Laboratory data

Fe (Im-3m, bcc, 1073 K) | lab-measured | unit cell a = 2.89 Å
MoS2 (1T, metastable phase) | lab-measured | unit cell c = 5.99 Å
DyGa (CrB type) | lab-measured | unit cell a = 4.307 Å, b = 10.894 Å, c = 4.059 Å
Co3W3C (Fd-3m, E9_3) | lab-measured | unit cell a = 11.01 Å
FeAl2(PO4)2(OH)2(H2O)6 (vauxite) | lab-measured | unit cell b = 11.59 Å
LiYb9(SiO4)6O2 (P63/m, powder, apatite) | lab-measured | unit cell a = 9.27 Å, c = 6.637 Å
SnAs (Fm-3m, rock salt) | lab-measured | unit cell a = 5.725 Å
Cs2KSiF7 (P4/mbm, K3SiF7 type) | lab-measured | unit cell a = 8.115 Å, c = 5.972 Å
Na4NpO5 (I4/m, β) | lab-measured | unit cell a = 7.515 Å, c = 4.597 Å
Sc (α, 298 K) | lab-measured | unit cell a = 3.309 Å, c = 5.268 Å
Ca(HSeO3)2(H2O) | lab-measured | unit cell a = 6.911 Å, b = 7.369 Å, c = 6.739 Å
NH4Cl (primitive cubic) | lab-measured | unit cell a = 3.87 Å